Values from experiment

Ni0.95Mn0.05 (at elevated temperature, not extrapolated to 0 K, 188 K) | measured | saturation moment per atom 0.69 μB
HoIr2 (Fd-3m, cubic Laves) | measured | saturation moment per atom 2.48 μB
YFe2 (0 K) | measured | saturation moment per atom 0.967 μB
MnSb (low-temperature saturation value) | measured | saturation moment per atom 1.76 μB